composition	superconducting temperature (experimental) [K]
PdSi (B31)	0.93
BaPb0.7Bi0.3O3 (perovskite, highest reported value)	13